Laboratory data

Task: give the experimental result for Fe2O3 (hematite (α), spin-canted, weak parasitic ferromagnetism).
Answer: magnetic order antiferromagnetic

Q: What magnetic order has been measured for Ga2MnNi (martensite)?
A: ferromagnetic.

Task: give the experimental result for Pr0.7Ca0.3MnO3.
Answer: magnetic order antiferromagnetic

Q: What magnetic order has been measured for U(Co0.5Cu0.5)2Ge2 (I4/mmm, ThCr2Si2 type)?
A: antiferromagnetic.

Q: What magnetic order has been measured for Ni50Mn25Sn25 (Fm-3m, L2_1)?
A: ferromagnetic.

Q: What magnetic order has been measured for UNiGa (zero field)?
A: antiferromagnetic.

Q: What magnetic order has been measured for Ni (99% pure)?
A: ferromagnetic.

Task: give the experimental result for NiO (NaCl structure, type II).
Answer: magnetic order antiferromagnetic

Task: give the experimental result for Cr2Ge2Te6 (atomically thin two-dimensional layers).
Answer: magnetic order ferromagnetic

Task: give the experimental result for CuCl2 (monoclinic).
Answer: magnetic order antiferromagnetic

Task: give the experimental result for TbCu3Mn4O12 (Im-3, A-site-ordered perovskite).
Answer: magnetic order ferrimagnetic

Task: give the experimental result for ErPdSn (Pnma, TiNiSi type).
Answer: magnetic order antiferromagnetic

Q: What magnetic order has been measured for Rb2CoF4?
A: antiferromagnetic.

Q: What magnetic order has been measured for MnS (Fm-3m, α (B1))?
A: antiferromagnetic.

Task: give the experimental result for KFe11O17.
Answer: magnetic order antiferromagnetic

Task: give the experimental result for TmFe4B (CeCo4B type).
Answer: magnetic order ferrimagnetic

Task: give the experimental result for CrN.
Answer: magnetic order antiferromagnetic

Task: give the experimental result for CuO (below 225 K).
Answer: magnetic order antiferromagnetic

Task: give the experimental result for MnTe (hexagonal layered).
Answer: magnetic order antiferromagnetic

Task: give the experimental result for GdPdSn (Pnma, TiNiSi type).
Answer: magnetic order antiferromagnetic

Q: What magnetic order has been measured for HoCoO3 (orthorhombic)?
A: antiferromagnetic.

Task: give the experimental result for Fe80B20.
Answer: magnetic order ferromagnetic

Task: give the experimental result for Fe (monolayer, first monolayer on W(001)).
Answer: magnetic order antiferromagnetic

Task: give the experimental result for EuRh2Si2 (I4/mmm, ThCr2Si2 type).
Answer: magnetic order antiferromagnetic